Experimental results

Kr (solid, triple point, IPTS-68 scale) | experimental | melting point 115.76 K
Be (bcc) | experimental | melting point 1562 K
Cu0.956Ge0.044 (α(Cu) solid solution, liquidus temperature) | experimental | melting point 1334 K
Cs | experimental | melting point 301.9 K
Tl2O3 (in flowing oxygen, sample partly evaporated) | experimental | melting point 1063 K
NaCN | experimental | melting point 823 K
Al (Fm-3m, fcc) | experimental | melting point 932.7 K
NbB (approximate) | experimental | melting point 3172 K
WSi2 | experimental | melting point 2450 K
In2Se3 (α) | experimental | melting point 1173 K
Ta3B2 (tetragonal) | experimental | melting point 2311 K
SF5Cl | experimental | melting point 209 K